## Zn4(PO4)2(OH)2(H2O)3 (P21/c, spencerite, calculated from X-ray cell)
Measured results
density: 3.2 g/cm³